- RbCl (298 K): formation enthalpy (lab-measured) -105 kcal/mol
- CoCl2(H2O)2 (298.15 K): formation enthalpy (lab-measured) -220.6 kcal/mol
- ZrCl4 (298 K): formation enthalpy (lab-measured) -234.17 kcal/mol
- YbCl3 (γ, 298 K): formation enthalpy (lab-measured) -228.7 kcal/mol
- Ni2SiO4 (Fd-3m, spinel, 298 K): formation enthalpy (lab-measured) -328 kcal/mol
- HTcO4 (298 K): formation enthalpy (lab-measured) -167 kcal/mol
- N2H5SCN (298 K): formation enthalpy (lab-measured) 9.2 kcal/mol
- UAl3 (298 K): formation enthalpy (lab-measured) -27.3 kcal/mol
- MnMoO4 (298 K): formation enthalpy (lab-measured) -284.8 kcal/mol
- BaSO4 (298 K): formation enthalpy (lab-measured) -351.62 kcal/mol
- RbReO4 (298 K): formation enthalpy (lab-measured) -256.9 kcal/mol
- MnSO4(H2O) (amorphous, prepared by vacuum dehydration at room temperature, 298 K): formation enthalpy (lab-measured) -322.2 kcal/mol
- MgOHCl (298 K): formation enthalpy (lab-measured) -191.3 kcal/mol
- K2S(H2O)5: formation enthalpy (lab-measured) -457.59 kcal/mol
- Pd4S (298 K): formation enthalpy (lab-measured) -16.5 kcal/mol
- Sr(BF4)2 (298 K): formation enthalpy (lab-measured) -921 kcal/mol
- Mn2O3 (298 K): formation enthalpy (lab-measured) -233 kcal/mol
- MgCN2 (298 K): formation enthalpy (lab-measured) -60.3 kcal/mol
- K2SO4: formation enthalpy (lab-measured) -344 kcal/mol
- NiCl2(H2O)2 (298 K): formation enthalpy (lab-measured) -220.8 kcal/mol
- Al(OH)3 (298 K): formation enthalpy (lab-measured) -307 kcal/mol
- Ag2SO4 (298 K): formation enthalpy (lab-measured) -170.8 kcal/mol
- CuZn2: formation enthalpy (lab-measured) -10.413 kcal/mol
- Ce2O3 (298 K): formation enthalpy (lab-measured) -435 kcal/mol